Laboratory data

Experiment gives In a vacancy formation energy of 0.57 eV. Experiments find that Te (approximate, from quenched-in acceptor concentration attributed to vacancies) has a vacancy formation energy of 0.8 eV.